formula & method & bond length [Å] \\
\hline
KHF2 (for H-F) & experiment & 1.13 \\
CrAs (Pnma, MnP type, for Cr-As) & experiment & 2.51 \\